Q: What activation energy of diffusion has been measured for KAlSi3O8 (C2/m, orthoclase, 40Ar, spherical grain model, natural orthoclase, for Ar, 773 to 1073 K)?
A: 44 kcal/mol.

Task: give the experimental result for Ag0.869Cu0.131 (for Ag, 998 to 1103 K).
Answer: activation energy of diffusion 38 kcal/mol

Task: give the experimental result for Ge (chemical diffusion, for H, 1073 to 1183 K).
Answer: activation energy of diffusion 8.7 kcal/mol

Q: What activation energy of diffusion has been measured for Fe0.983V0.017 (for Cr)?
A: 57 kcal/mol.

Task: give the experimental result for C (polycrystal, graphite, apparent, slow steady release stage, irradiated uranium-impregnated graphite, for Xe, 1173 to 1763 K).
Answer: activation energy of diffusion 49 kcal/mol

Task: give the experimental result for SiO2 (amorphous, for D2, 293 to 453 K).
Answer: activation energy of diffusion 9.2 kcal/mol

Task: give the experimental result for U (Im-3m, γ, bcc, for U).
Answer: activation energy of diffusion 28 kcal/mol

Task: give the experimental result for In (for In, 323 to 433 K).
Answer: activation energy of diffusion 18 kcal/mol

Task: give the experimental result for U0.88Mo0.12 (γ, chemical interdiffusion, for Mo, 1123 to 1323 K).
Answer: activation energy of diffusion 52 kcal/mol

Task: give the experimental result for Ni (for C).
Answer: activation energy of diffusion 34 kcal/mol

Task: give the experimental result for Ti (Im-3m, polycrystal, β, lower-energy term of two listed, for Sn, 1223 to 1873 K).
Answer: activation energy of diffusion 32 kcal/mol

Task: give the experimental result for Ti (Im-3m, β (bcc), low-temperature range of non-Arrhenius data, for Sn, 1173 to 1523 K).
Answer: activation energy of diffusion 32 kcal/mol

Q: What activation energy of diffusion has been measured for KMg3AlSi3O10(OH)2 (phlogopite, for Ar)?
A: 58 kcal/mol.

Q: What activation energy of diffusion has been measured for Nb (for S, 1373 to 1773 K)?
A: 73 kcal/mol.

Q: What activation energy of diffusion has been measured for Fe (γ, chemical diffusion, solid solution range, for S, 1473 to 1625 K)?
A: 53 kcal/mol.

Task: give the experimental result for Pb (for Sn).
Answer: activation energy of diffusion 26 kcal/mol

Task: give the experimental result for SiO2 (amorphous, water diffusion, approximate, for H2O).
Answer: activation energy of diffusion 17 kcal/mol

Task: give the experimental result for U0.904Nb0.096 (for U, 1073 to 1313 K).
Answer: activation energy of diffusion 28 kcal/mol

Q: What activation energy of diffusion has been measured for Fe0.745Mn0.255 (polycrystal, for Fe, 1263 to 1573 K)?
A: 66 kcal/mol.

Task: give the experimental result for CaAl2Si3O10(H2O)3 (scolecite, self-diffusion of zeolitic water, mean of two runs, for H2O).
Answer: activation energy of diffusion 7 kcal/mol

Task: give the experimental result for ZnCr2O4 (spinel, for Cr).
Answer: activation energy of diffusion 81 kcal/mol

Task: give the experimental result for Pt (polycrystal, for Pt, 1523 to 1998 K).
Answer: activation energy of diffusion 66 kcal/mol

Task: give the experimental result for Fe (α, for Fe).
Answer: activation energy of diffusion 57 kcal/mol

Task: give the experimental result for Al2O3 (R-3c, α, for O).
Answer: activation energy of diffusion 155 kcal/mol

Task: give the experimental result for Pd0.94V0.06 (for T).
Answer: activation energy of diffusion 5.9 kcal/mol

Task: give the experimental result for CdS (P63mc, wurtzite, in excess Cd vapour, excluding small fast-diffusing component, for Cd, 875 to 1528 K).
Answer: activation energy of diffusion 53 kcal/mol

Task: give the experimental result for H2O (ice I, 3H tracer, self-diffusion, for H, 240 to 273 K).
Answer: activation energy of diffusion 14 kcal/mol

Q: What activation energy of diffusion has been measured for Cd (for Au, in the basal plane, 448 to 583 K)?
A: 26 kcal/mol.

Q: What activation energy of diffusion has been measured for Ca2Mg0.5AlSi1.5O7 (melilite, anhydrous, gas exchange, for O)?
A: 34 kcal/mol.

Q: What activation energy of diffusion has been measured for Cr0.197Ni0.803 (polycrystal, for Ni, 1223 to 1523 K)?
A: 53 kcal/mol.

Q: What activation energy of diffusion has been measured for Ti (polycrystal, β, higher-energy term of two listed, for Fe, 1173 to 1873 K)?
A: 55 kcal/mol.

Task: give the experimental result for Nb0.4Ti0.6 (chemical interdiffusion, smoothed against composition, for Nb, 1273 to 1863 K).
Answer: activation energy of diffusion 50 kcal/mol